Task: give the experimental result for TaCl5.
Answer: heat of fusion 36.8 kJ/mol

Task: give the experimental result for Cl2 (solid).
Answer: heat of fusion 6.407 kJ/mol

Q: What heat of fusion has been measured for LiF (cubic)?
A: 27.07 kJ/mol.

Q: What heat of fusion has been measured for Na2S2O7?
A: 40.83 kJ/mol.

Task: give the experimental result for Cs (Im-3m, bcc, direct measurement).
Answer: heat of fusion 2.07 kJ/mol

Task: give the experimental result for NpF6 (at triple point).
Answer: heat of fusion 17.52 kJ/mol

Q: What heat of fusion has been measured for NH4OH (solid)?
A: 6.561 kJ/mol.

Task: give the experimental result for Zn.
Answer: heat of fusion 7.26 kJ/mol

Q: What heat of fusion has been measured for KF?
A: 28.46 kJ/mol.

Q: What heat of fusion has been measured for PbBr2?
A: 17.95 kJ/mol.

Q: What heat of fusion has been measured for Ni?
A: 18 kJ/mol.

Task: give the experimental result for XeF4 (solid, at triple point).
Answer: heat of fusion 16.3 kJ/mol

Task: give the experimental result for FeI2.
Answer: heat of fusion 44.8 kJ/mol

Task: give the experimental result for CaF2.
Answer: heat of fusion 29.3 kJ/mol

Task: give the experimental result for NaVO3.
Answer: heat of fusion 28.32 kJ/mol

Task: give the experimental result for Mg2Al4Si5O18 (cordierite).
Answer: heat of fusion 346 kJ/mol

Q: What heat of fusion has been measured for CsI?
A: 25.6 kJ/mol.

Q: What heat of fusion has been measured for HCl (cubic)?
A: 1.992 kJ/mol.

Q: What heat of fusion has been measured for W (bcc)?
A: 46 kJ/mol.

Q: What heat of fusion has been measured for MoO2Cl2?
A: 17 kJ/mol.

Q: What heat of fusion has been measured for SeOCl2?
A: 4.23 kJ/mol.

Task: give the experimental result for Cu2O.
Answer: heat of fusion 64.8 kJ/mol

Task: give the experimental result for GeTe.
Answer: heat of fusion 46.9 kJ/mol

Q: What heat of fusion has been measured for Li?
A: 2.99 kJ/mol.

Q: What heat of fusion has been measured for AgNO3 (β)?
A: 11.6 kJ/mol.

Q: What heat of fusion has been measured for PuBr3?
A: 48.53 kJ/mol.

Task: give the experimental result for Sc.
Answer: heat of fusion 14.1 kJ/mol

Task: give the experimental result for P (white (P4)).
Answer: heat of fusion 0.627 kJ/mol

Task: give the experimental result for PbSO4 (I).
Answer: heat of fusion 40 kJ/mol

Q: What heat of fusion has been measured for ZrCl4 (polycrystal, uncertainty 12.6 kJ/mol, liquid unstable at 1 bar)?
A: 50.2 kJ/mol.

Task: give the experimental result for Si.
Answer: heat of fusion 50.25 kJ/mol

Q: What heat of fusion has been measured for TmBr3?
A: 53.5 kJ/mol.